Reported measurements

Q: What saturation magnetostriction has been measured for Fe72.5Ga27.5 (Pm-3m, polycrystal, L1_2, directionally solidified)?
A: -32 10⁻⁶.

Task: give the experimental result for Ni0.7841Fe0.1602Mo0.0085Cu0.0221Cr0.0112V0.0138 (along [100]).
Answer: saturation magnetostriction 3.01 10⁻⁶

Q: What saturation magnetostriction has been measured for Fe2.05Ti0.95O4 (along [100], 77 K)?
A: 4700 10⁻⁶.

Q: What saturation magnetostriction has been measured for CoFe2O4 (ceramic, pressed at 127 MPa, annealed at 1350 C for 24 h)?
A: -200 10⁻⁶.